Laboratory data

## Mg (soft (annealed) state)
Experimental results
Young's modulus: 44 GPa